Experimental results

| formula | Poisson's ratio, experimental |
|---|---|
| (ZrO2)0.835(Y2O3)0.165 (Fm-3m, fluorite, Hill average from single-crystal constants, 298 K) | 0.3 |
| Pb (fcc, tension along [100], derived from measured elastic constants, along [100], 298 K) | 0.46 |
| La0.67Sr0.33MnO3 (film, epitaxially strained film, from out-of-plane/in-plane strain ratio) | 0.42 |
| Pb (polycrystal, annealed, commercial purity) | 0.44 |
| MgO (zero pressure) | 0.18 |
| Bi0.5Sb1.5Te3 (polycrystal, zone melted, parallel to growth direction) | 0.24 |
| Si3N4 (ceramic, hot-pressed, HS-130 grade with sintering additive, 298 K) | 0.22 |
| NaF (adiabatic, Hill average of single-crystal elastic constants, 298 K) | 0.23 |
| AlN (ceramic, hot pressed, 2 um grains, 1% voids) | 0.24 |
| Ag (300 K) | 0.37 |
| Al2O3 (ceramic, 99.5% purity, density 3.90 g/cm3) | 0.22 |
| Fe2SiO4 (isotropic, derived from measured elastic moduli, 300 K) | 0.34 |
| Ge (Fd-3m, (111) face, diamond structure) | 0.25 |
| Be (commercial grade S-350) | 0.03 |
| Mg10Si3O14(OH)4 (superhydrous B, Hill average of single-crystal elastic constants) | 0.24 |
| Na (Im-3m, bcc, from stiffness constants, along [100]) | 0.46 |
| ZnO (P63mc, wurtzite, average computed from measured stiffnesses) | 0.35 |
| PbF2 (Fm-3m, fluorite, Hill average of single-crystal elastic constants, 300 K) | 0.33 |
| PbSe (300 K) | 0.29 |
| BaTiO3 (ceramic, density 5.5 g/cm3) | 0.31 |
| TiC (polycrystal, cubic, 293 K) | 0.2 |
| W (polycrystal, 293 K) | 0.28 |
| Si3N4 (amorphous, film, LPCVD film, contains 4-8 at% H) | 0.27 |
| WC | 0.19 |
| Sr | 0.28 |
| Pt (annealed, 1173 K) | 0.4 |
| (ZrO2)0.97(Y2O3)0.03 (partially stabilized zirconia, 298 K) | 0.31 |
| C (Fd-3m, (111) face, diamond, stress in (111) plane, in-plane orthogonal strain, 298 K) | 0.079 |
| LiCl (Fm-3m, polycrystal, NaCl structure, Voigt-Reuss-Hill average of single-crystal constants, 298 K) | 0.25 |
| CaO (Fm-3m, rock salt, Hill average of single-crystal constants, 298 K) | 0.21 |
| PbMoO4 | 0.35 |
| Ni (fcc) | 0.31 |